| formula | bond length [Å], experimental |
|---|---|
| TaS3 (P21/m, monoclinic, S(2)-S(3) pair, for S-S) | 2.105 |
| PdAs2 (Pa-3, pyrite type, for As-As, 298 K) | 2.426 |
| CuBr2 (distorted CdI2 type, 4 short bonds of distorted octahedron, for Cu-Br) | 2.4 |
| CdSb (Pbca, shortest of three Cd-Sb distances, for Cd-Sb) | 2.8 |
| Ce (hexagonal, to closest atom in basal plane, for Ce-Ce) | 3.65 |
| Tl4S3 (Tl(III)-S within tetrahedral chains, for Tl-S) | 2.54 |
| Bi2O3 (α (bismite), shortest distance, Bi1 site, for Bi-O) | 2.08 |
| SNSbF6 (Pbca, corrected for libration, for S-N, 293 K) | 1.42 |
| YSr2Cu2GaO7 (in-plane, approximate, for Cu-O) | 1.94 |
| RbF (face-centered cubic alkali halide, for Rb-F) | 2.82 |
| Y3Fe5O12 (Ia-3d, garnet, octahedral (a) site Fe3+, for Fe-O) | 2.01 |
| Ti5O9 (P-1, triclinic, mean of Ti(4) octahedron, for Ti-O, 298 K) | 2.002 |
| Ni2P4O12 (mean over all PO4 tetrahedra, for P-O) | 1.54 |
| CaFeSi2O6 (C2/c, hedenbergite, C-centered clinopyroxene, mean of 4, tetrahedral site, for Si-O) | 1.635 |
| SbBr3 (β, three closer neighbours, for Sb-Br) | 2.49 |
| ThCr2Si2 (I4/mmm, ThCr2Si2 type, for Cr-Si) | 2.41 |